Reported measurements

composition & method & formation enthalpy [kJ/mol] \\
\hline
HBO2 (298.15 K) & experiment & -794 \\
Mg2Ge (298 K) & experiment & -109 \\
PbO2 & experiment & -283 \\
Fe2O3 (hematite, 298.15 K) & experiment & -827 \\
DyI3 (298 K) & experiment & -601 \\
TlI (II, 298 K) & experiment & -124 \\
Cu2S (α, 298 K) & experiment & -80 \\
PuF3 (298.15 K) & experiment & -1590 \\
Re5Si3 (298 K) & experiment & -161 \\
B2O3 (hexagonal) & experiment & -1270 \\
Co3O4 (Fd-3m, spinel, 298.15 K) & experiment & -891 \\
SrCl2 (298.15 K) & experiment & -834 \\